Laboratory data

composition	melting point (experimental) [°C]
In	155.4
Cr2O3 (hexagonal)	2435
TiCl4	-24
Bi2O3	825